Measured properties

Experiments find that LiSrAlF6 (P-31c, colquiriite, Cr3+-doped laser crystal) has a refractive index of 1.4.

Experiments find that CuAlOAsO4 (at 589 nm, middle principal value) has a refractive index of 1.7.